composition	density (measured) [g/cm³]
Cr0.875V0.125N (Pmmn, X-ray density, 5 K)	6.2
GdCl3 (orthorhombic, 298 K)	4.515
Sb2O3 (Fd-3m, senarmontite)	5.5
Cd2Sb6S11 (Pmn21, X-ray density)	4.62
Nb2Be17	3.2
VF3 (293 K)	3.36
Ac (fcc, 298 K)	10.07
Ca15(CO3)5.5(SiO3)8.5SO4(H2O)15 (birunite)	2.36
Tl0.8K0.2Fe3(SO4)2(OH)6 (dorallcharite, X-ray density)	3.85
Al (Fm-3m, fcc)	2.694
PbCO3	6.55
CsBr (cubic)	4.433
LaC2 (β, cubic)	5
YbCuGe (hexagonal, 298 K)	9.49
Cd0.9Zn0.1Te (300 K)	5.78
Ba(Cd0.33Ta0.67)O3 (perovskite-type)	7.884
Fe0.95O (wüstite, 293 K)	5.73
Al4C3 (specific gravity)	2.99
Cr(NH3)5Cl3	1.696
LaCo5 (P6/mmm, CaCu5 type)	8
NaAlSi2O6 (jadeite, natural specimen, Burma)	3.328
Ca5(AsO4)3(OH) (apatite, calculated from unit cell)	3.73
As	5.7
Al2(PO4)(VO4)(H2O)8 (P2/m, schoderite)	1.88